| composition | melting point [°C], experimental |
|---|---|
| S (β (monoclinic)) | 119.25 |
| W3Os | 2930 |
| B | 2077 |
| In3Te3I (incongruent) | 394 |
| GeCl4 | -51.8 |
| Pd4S (incongruent) | 761 |
| ZrF4 (sublimes at 904 C) | 932 |
| Tl2PbSiSe4 (incongruent) | 515 |